Experimental results

| formula | density [g/cm³], lab-measured |
|---|---|
| NaBiO3 (given as relative density) | 6.5 |